Laboratory data

[experimental] Si0.8Ge0.2 (GaP-doped, n-type, 1010 K): thermal conductivity = 4.3 W/(m K)
[experimental] BeO (ceramic, 99.5% pure, about 95% dense, 373 K): thermal conductivity = 188 W/(m K)
[experimental] NbB2 (ceramic, pressed and sintered, 298 K): thermal conductivity = 17 W/(m K)
[experimental] HfC (293 K): thermal conductivity = 22.2 W/(m K)
[experimental] BeO (single crystal or low-porosity sintered, 373 K): thermal conductivity = 220 W/(m K)
[experimental] Ta4AlC3 (lattice part, Wiedemann-Franz electronic part subtracted, 298 K): thermal conductivity = 19 W/(m K)
[experimental] BeO (substrate material): thermal conductivity = 240 W/(m K)
[experimental] K (77 K): thermal conductivity = 114 W/(m K)
[experimental] H2O (ice, 263 K): thermal conductivity = 2.48 W/(m K)
[experimental] Al2O3 (ceramic, sintered alumina, 573 K): thermal conductivity = 17.6 W/(m K)
[experimental] CsI (Pm-3m, CsCl type): thermal conductivity = 1.13 W/(m K)
[experimental] C (graphite, pyrolytic graphite, along c, 250 K): thermal conductivity = 11.6 W/(m K)
[experimental] SiO2 (quartz, along c, 473 K): thermal conductivity = 6.32 W/(m K)
[experimental] C (Fd-3m, diamond, type IIa, 80 K): thermal conductivity = 17000 W/(m K)
[experimental] Ta (373 K): thermal conductivity = 54 W/(m K)
[experimental] C (graphite, highly oriented pyrolytic graphite, along c): thermal conductivity = 8 W/(m K)
[experimental] C (Fd-3m, diamond, 400 K): thermal conductivity = 1540 W/(m K)
[experimental] Ti: thermal conductivity = 19.2 W/(m K)
[experimental] Al2O3 (ceramic, 99% alumina, 3.85 g/cm3): thermal conductivity = 29 W/(m K)
[experimental] MgF2 (along a, 300 K): thermal conductivity = 30 W/(m K)
[experimental] MgO (600 K): thermal conductivity = 25 W/(m K)
[experimental] Cu (1173 K): thermal conductivity = 341 W/(m K)
[experimental] C (Fd-3m, diamond): thermal conductivity = 2600 W/(m K)
[experimental] Fe (293 K): thermal conductivity = 78.5 W/(m K)
[experimental] Hf (hcp, 300 K): thermal conductivity = 23 W/(m K)
[experimental] BaB2O4 (beta, in the basal plane, 298 K): thermal conductivity = 1.2 W/(m K)
[experimental] Al2O3 (sapphire, 77 K): thermal conductivity = 1100 W/(m K)
[experimental] Os (573 K): thermal conductivity = 85 W/(m K)
[experimental] NaCl (halite, 273 K): thermal conductivity = 6.1 W/(m K)
[experimental] Y2O3 (cubic, 1923 K): thermal conductivity = 3 W/(m K)
[experimental] PbNi0.01Se (polycrystal, face-centred cubic, lattice part, 300 K): thermal conductivity = 1.03 W/(m K)
[experimental] TiO2 (978 K): thermal conductivity = 3.8 W/(m K)